Si (film, 1e+17 carriers per cm³, n-type epitaxial layer, ideality factor 1.09, with Ti) | experimental | Schottky barrier for electrons 0.49 eV
GaAs (n-type, highest reported value, with Mg, 300 K) | experimental | Schottky barrier for electrons 0.66 eV
Si ((111) face, single-crystalline epitaxial silicide, with ErSi2, 77 K) | experimental | Schottky barrier for electrons 0.29 eV
SiO2 (amorphous, film, metal Fermi level to SiO2 conduction band edge, MOS structure, with Cu) | experimental | Schottky barrier for electrons 3.8 eV
Al0.48In0.52As (film, n-type, MBE epilayer on InP, with Al) | experimental | Schottky barrier for electrons 0.56 eV
Ge ((111) face, 2.5e+15 carriers per cm³, Sb-doped n-type, mean of Gaussian distribution over contacts, with Pd, 298 K) | experimental | Schottky barrier for electrons 0.463 eV
GaN (film, as-grown surface, with Cr) | experimental | Schottky barrier for electrons 0.39 eV
Al0.09Ga0.91N (film, Ni/Au contact, as-deposited, ideality factor 2.47, with Ni) | experimental | Schottky barrier for electrons 0.825 eV
SiO2 (amorphous, film, with W) | experimental | Schottky barrier for electrons 3.6 eV
GaAs ((110) face, n-type, metal deposited as atoms at 60 K, Fermi level below CBM, with Co, 60 K) | experimental | Schottky barrier for electrons 0.67 eV
GaAs (n-type, chemically etched, unannealed, hydrogenated in 0.5 atm H2, with Pd, 298 K) | experimental | Schottky barrier for electrons 0.82 eV
CdTe (n-type, with Au, 300 K) | experimental | Schottky barrier for electrons 0.6 eV